## Al2SiO4F2 (topaz)
Measured results
elastic constant C55: 132.4 GPa

## Mg0.85Fe0.15SiO3 (orthopyroxene, orthopyroxene, 85% enstatite)
Measured results
elastic constant C55: 76.4 GPa

## LiAlSi2O6 (spodumene, 298 K)
Measured results
elastic constant C55: 62.8 GPa

## Na0.71Ca0.29Al1.29Si2.71O8 (plagioclase)
Measured results
elastic constant C55: 31.4 GPa

## Dy (hexagonal, 298 K)
Measured results
elastic constant C55: 24.27 GPa

## LiNbO3 (298 K)
Measured results
elastic constant C55: 60 GPa

## Y (hexagonal, 300 K)
Measured results
elastic constant C55: 24.31 GPa

## NH4LiSO4 (305.15 K)
Measured results
elastic constant C55: 9.87 GPa

## Fe2SiO4 (fayalite, 440 K)
Measured results
elastic constant C55: 45.69 GPa

## Co2SiO4 (olivine, 298 K)
Measured results
elastic constant C55: 63.9 GPa

## CaSO4(H2O)2 (gypsum, 298 K)
Measured results
elastic constant C55: 26.4 GPa

## Mg1.84Fe0.16SiO4 (olivine, olivine, 92% forsterite, 298 K)
Measured results
elastic constant C55: 78 GPa

## HIO3 (α, constant electric field)
Measured results
elastic constant C55: 20.6 GPa

## Na0.47Ca0.53Al1.53Si2.47O8 (plagioclase, twinned natural crystal, treated as monoclinic)
Measured results
elastic constant C55: 33 GPa

## CaCO3 (aragonite, 298 K)
Measured results
elastic constant C55: 25.6 GPa

## Mg0.84Fe0.16SiO3 (orthorhombic (bronzite))
Measured results
elastic constant C55: 76.4 GPa